formula, source, heat of adsorption [kJ/mol]
"Cr (polycrystal, zero coverage limit, for O2, 298 K)", lab-measured, 730